Experimental results

compound	heat capacity (measured) [cal/(mol K)]
Si3N4 (293 K)	23.74
NiTe (300 K)	12.22
Fe2O3 (298 K)	25
Y (hcp, 298 K)	6.34
Rh2O3 (298 K)	24.85
UOBr2 (298 K)	23.41
Lu (P63/mmc, hcp)	6.46
Sm2(SO4)3(H2O)8 (298 K)	144.9
Tl (α, 301 K)	6.32
HfC0.968 (298.15 K)	8.96
CaAl2SiO6 (calcium-aluminium pyroxene, 298 K)	37.424
LiI(H2O) (mean over temperature range, 277 to 359 K)	23.6
MgSO4(H2O)7 (mean over range, orthorhombic, 291 to 319 K)	89
Ca2SiO4 (β, 298 K)	30.732
Mg(OH)2 (292 to 323 K)	18.2
HgI2 (298 K)	18.6
CrO3 (298 K)	16.57
Eu (Im-3m, bcc)	6.48
Mg2Ge (298 K)	16.62
Rb2SiO3 (298 K)	28.071
SbCl3 (mean over 28-69 C, 301 to 342 K)	25.8
Al (1860s value)	5.87
HgCl2 (historical value, near room temperature)	18.7
As4O6 (mean value over a temperature interval, 295 K)	47.66
(NH4)2SO4 (298 K)	44.756
Mg3Cd (298 K)	24.04
Se	6.075
K2CO3 (296 to 372 K)	29.9
UO2Cl2 (298 K)	25.8
U (orthorhombic)	6.58
Bi2S3 (constant value given for the range, 284 to 372 K)	30.4
Re (P63/mmc, hcp, 293 K)	6.16